## Cu (from single-crystal elastic constants, 300 K)
Experimental results
bulk modulus: 137.4 GPa